Mg2SiO4 (at 589 nm, olivine, mean index) | lab-measured | refractive index 1.651
Ca3OSiO4 (at 589 nm, least principal value) | lab-measured | refractive index 1.716